Experimental results

## Hg5In2Te8 (77 K)
Measured results
electron mobility: 20000 cm²/(V s)

## InAs (film, n-type, undoped MBE layer 6-10 um thick on GaAs, n = 2e16 at 300 K, Hall, 77 K)
Measured results
electron mobility: 40000 cm²/(V s)

## Se (amorphous, 300 K)
Measured results
electron mobility: 0.005 cm²/(V s)

## InAs (sphalerite, 298 K)
Measured results
electron mobility: 33000 cm²/(V s)

## SiC (P63mc, 6H, donor doping 1e16 cm-3, in the basal plane)
Measured results
electron mobility: 400 cm²/(V s)

## ZnO (298 K)
Measured results
electron mobility: 300 cm²/(V s)

## ZnO (P63mc, film, 4e+20 carriers per cm³, wurtzite, n-type, Al-doped polycrystalline film, annealed in pure O2 at 300 C, Hall)
Measured results
electron mobility: 0.407 cm²/(V s)

## Si (largest measured, nearly pure, 300 K)
Measured results
electron mobility: 1300 cm²/(V s)